Values from experiment

Measurements on Fe3O4 (Fd-3m, at 700 nm, magnetite) yield a reflectance of 21 %.

Measurements on Cr (at 500 nm, polished surface) yield a reflectance of 55 %.

By experiment, one obtains for Fe (at 546 nm, native iron mineral, may contain Ni) a reflectance of 57.7 %.

Measurements on PtFe (P4/mmm, at 546 nm, tetraferroplatinum, natural mineral) yield a reflectance of 61.3 %.

By experiment, one obtains for Cu2FeSnS4 (stannite, white light (3050 K source), relative to pyrite 54.5%, 298 K) a reflectance of 28 %.

Measurements on Cu (at 14000 nm, approximate) yield a reflectance of 98 %.

Measurements on FeTe2 (Pnnm, at 580 nm, frohbergite, R2, higher of bireflectance pair) yield a reflectance of 53 %.

Measurements on Rh (film, at 220 nm, freshly evaporated mirror coating, normal incidence) yield a reflectance of 57.8 %.

Measurements on FeS2 (at 700 nm, marcasite, maximum) yield a reflectance of 51 %.

Measurements on Au (film, at 700 nm) yield a reflectance of 97 %.

Measurements on Pd3Pb2 (at 440 nm, plumbopalladinite, R1, natural mineral) yield a reflectance of 43.5 %.

By experiment, one obtains for Au (at 546 nm, cubic, polished section in air) a reflectance of 71.5 %.